As measured, Co is found to have a saturation magnetostriction of -50 10⁻⁶. As measured, CoFe2O4 (Fd-3m, polycrystal, spinel, magnetic-field-oriented polycrystal, approximate) is found to have a saturation magnetostriction of -432 10⁻⁶.